- SrCe(CO3)2(OH)(H2O) (Pnma, at 589 nm, ancylite, greatest principal value): refractive index (experimental) 1.735
- GaP (F-43m, sphalerite, far infrared, below TO phonon (static), 298 K): refractive index (experimental) 3.33
- MnSe (extrapolated to infinite wavelength): refractive index (experimental) 2.83
- LiAlSiO4 (at 589 nm, high eucryptite, hexagonal, least principal value): refractive index (experimental) 1.52
- CaB2O4(H2O) (at 589 nm, korzhinskite, middle principal value): refractive index (experimental) 1.647
- MgO (periclase, visible): refractive index (experimental) 1.74
- NH4Nd(SO4)2(H2O)4 (P21/c, at 589.3 nm, least principal value): refractive index (experimental) 1.531
- SiC (at 589 nm, moissanite, least principal value): refractive index (experimental) 2.648
- Na2B4O7(H2O)10 (at 589 nm, borax): refractive index (experimental) 1.45
- Y2Ge2O7 (at 589 nm, greatest principal value): refractive index (experimental) 1.84
- Be (at 516.6 nm, 298 K): refractive index (experimental) 3.03
- K2SO4 (at 589 nm, arcanite, single value): refractive index (experimental) 1.4947